Values from experiment

MoNi3 (TiCu3 type, orthorhombic) | measured | unit cell a = 5.064 Å, b = 4.224 Å, c = 4.448 Å